Values from experiment

Experiment gives HfB2 a melting point of 3378 °C.